Reported measurements

By experiment, one obtains for CuIn0.7Ga0.3S2 (film) a band gap of 1.55 eV.